Values from experiment

## Si (intrinsic diffusion, with Q = 4.05 eV, for As)
Experimental results
diffusion prefactor D0: 13 cm²/s

## Ti (polycrystal, β, 99.62% pure, for C, 1373 to 1673 K)
Experimental results
diffusion prefactor D0: 0.00302 cm²/s

## Ni (polycrystal, for Ni, 1315 to 1677 K)
Experimental results
diffusion prefactor D0: 1.9 cm²/s

## Ti (polycrystal, β, high-activation-energy term of two-exponential fit, for Fe, 1193 to 1923 K)
Experimental results
diffusion prefactor D0: 15 cm²/s

## Cu0.72Zn0.28 (α, partial diffusion coefficient, for Cu, 973 to 1183 K)
Experimental results
diffusion prefactor D0: 0.81 cm²/s

## Cu (for Hg, 1053 to 1353 K)
Experimental results
diffusion prefactor D0: 0.35 cm²/s

## Si (amorphous, initial diffusion before trapping, t to 0 limit, for K)
Experimental results
diffusion prefactor D0: 3e-06 cm²/s

## Fe (γ, for Fe)
Experimental results
diffusion prefactor D0: 0.49 cm²/s

## Ge (for O, 558 to 1033 K)
Experimental results
diffusion prefactor D0: 0.4 cm²/s

## Ge (for Ge, 1053 to 1203 K)
Experimental results
diffusion prefactor D0: 87 cm²/s

## Mg (hexagonal, for Mg)
Experimental results
diffusion prefactor D0: 1.3 cm²/s

## C (graphite, for Ni, along c, 1023 to 1333 K)
Experimental results
diffusion prefactor D0: 2.2 cm²/s

## Li (polycrystal, for Bi, 414 to 450 K)
Experimental results
diffusion prefactor D0: 5.3e+13 cm²/s

## Si (substitutional Au, for Au)
Experimental results
diffusion prefactor D0: 0.0028 cm²/s

## CdSe (Se-saturated, for Cd, 818 to 1212 K)
Experimental results
diffusion prefactor D0: 0.33 cm²/s

## Nb (dilute limit, below 250 K, for H)
Experimental results
diffusion prefactor D0: 9e-05 cm²/s

## Mg (for Mg, 741 to 900 K)
Experimental results
diffusion prefactor D0: 1 cm²/s

## W2C (for C, 1773 to 2123 K)
Experimental results
diffusion prefactor D0: 2 cm²/s

## GaAs (for Mn, 1123 to 1373 K)
Experimental results
diffusion prefactor D0: 0.65 cm²/s

## Ag0.17Au0.83 (for Ag, 903 to 1283 K)
Experimental results
diffusion prefactor D0: 0.09 cm²/s

## MgO (high-temperature regime, chemically polished, for O)
Experimental results
diffusion prefactor D0: 6.76 cm²/s

## Au (dilute, for Fe)
Experimental results
diffusion prefactor D0: 0.19 cm²/s

## SiO2 (amorphous, chemisorbed water, during sorption, for H2O, 873 to 1473 K)
Experimental results
diffusion prefactor D0: 1e-06 cm²/s

## CoO (self-diffusion in Co-deficient oxide at 0.2 atm O2, tracer value divided by correlation factor 0.78, for Co)
Experimental results
diffusion prefactor D0: 0.005 cm²/s